Sn4As3
Band-gap energy: 0 eV

As
Band-gap energy: 0.3 eV